Laboratory data

formula & method & unit cell \\
\hline
NaNBa3 (P63/mmc, hexagonal antiperovskite) & experiment & a = 8.441 Å, c = 6.982 Å \\
Y0.7Ca0.3Ba2Cu2.85Ni0.15O7 (ceramic, nominal composition, oxygen content 7-delta) & experiment & a = 3.838 Å, b = 3.881 Å, c = 11.679 Å \\
CaSO4(H2O)0.5 (powder, bassanite, deuterated, 298 K) & experiment & c = 12.678 Å \\
Y(OH)3 (hexagonal) & experiment & a = 6.25 Å, c = 3.53 Å \\
H6CaFe(MoO4)4(PO4)(H2O)6 (melkovite) & experiment & a = 17.46 Å, b = 18.48 Å, c = 10.93 Å \\
Se (gray, hexagonal) & experiment & a = 4.364 Å, c = 4.959 Å \\
NaZrS2 & experiment & a = 3.666 Å \\
DyNi2B2C (I4/mmm, 298 K) & experiment & a = 3.542 Å, c = 10.501 Å \\
KO2 (I4/mmm, CaC2 type) & experiment & c = 6.74 Å \\
Dy2Ti2O7 (Fd-3m, pyrochlore) & experiment & a = 10.1 Å \\
PrNi2B2C (I4/mmm, 298 K) & experiment & a = 3.707 Å \\
PbBaSrYCu3O8.21 (polycrystal, Pb2212, tetragonal, slowly cooled in 1% O2-N2) & experiment & a = 3.852 Å, c = 27.83 Å \\
Na2W4O13 (triclinic cell) & experiment & a = 11.163 Å, b = 3.894 Å, c = 8.255 Å \\
CaSiO3 (pseudowollastonite, synthetic, triclinic pseudo-orthorhombic cell) & experiment & a = 6.9 Å, b = 11.78 Å, c = 19.65 Å \\
Tl2SnTe3 (orthorhombic) & experiment & a = 8.41 Å, b = 22.251 Å, c = 8.499 Å \\
AuPb2BiTe2S3 (buckhornite, orthorhombic) & experiment & c = 9.331 Å \\
UCo (I213, body-centered cubic) & experiment & a = 6.356 Å \\
Mo6Co7 (R-3m, W6Fe7 type (D8_5), ideal composition, hexagonal axes) & experiment & a = 4.767 Å, c = 25.65 Å \\
NaAlSi3O8 (albite) & experiment & a = 8.1 Å, b = 12.8 Å, c = 7.2 Å \\
KClO4 (NaCl type (radical centres), high-temperature form, above 300 C) & experiment & a = 7.47 Å \\
TiRh3 (annealed at 600 to 900 C) & experiment & a = 3.845 Å \\
Na2Si2O5 (orthorhombic) & experiment & a = 6.44 Å \\
IrGe1.5S1.5 (rhombohedral, hexagonal setting) & experiment & a = 11.727 Å, c = 14.415 Å \\
Mg(NH3)6(ClO4)2 (J1_1 (K2PtCl6 type)) & experiment & a = 11.55 Å \\
AgYb (low-temperature form, FeB type) & experiment & a = 7.59 Å, b = 4.67 Å, c = 6.013 Å \\
YAl2 (Fd-3m, MgCu2 type (C15)) & experiment & a = 7.86 Å \\
Cu2EuGeS4 (polycrystal, trigonal) & experiment & a = 6.102 Å, c = 15.22 Å \\
Ti0.9Zr0.1Mn2.1V0.3 (Laves phase) & experiment & a = 4.851 Å, c = 7.952 Å \\
BaTi0.94Zr0.06O3 (Pm-3m, powder, cubic perovskite) & experiment & a = 4.021 Å \\
SiO2 (high quartz (β quartz), 873 K) & experiment & a = 5.01 Å, c = 5.47 Å \\
FeS (NiAs type) & experiment & a = 3.46 Å \\
Cs2(UO2)7(SeO4)2(SeO3)2(OH)4O2(H2O)5 & experiment & a = 9.138 Å, b = 15.01 Å, c = 15.173 Å \\